composition, source, Curie temperature [K]
"La1.2Sr1.8Mn2O7 (I4/mmm, paramagnetic insulator to ferromagnetic metal)", measured, 120
Gd3Ni7B2 (P63/mmc), measured, 38.5
"La0.60Sr0.40MnO3 (perovskite, at 0.05 T)", measured, 364
NiCr2O4, measured, 80
"UCoSn (P-62m, ZrNiAl type)", measured, 80
"GaV4S8 (R3m, rhombohedral lacunar spinel, onset of magnetic order, cycloidal phases present)", measured, 13
Pr2Fe14B, measured, 566
Gd5Ge2Si1.2Sn0.8 (first-order magnetostructural transition), measured, 172.7
"Fe3O4 (magnetite, inverse spinel)", measured, 860
FeBO3 (weak ferromagnet (canted moments)), measured, 348
Er0.4Ho0.6Rh4B4, measured, 3.6
CeNiInH1.8, measured, 6.8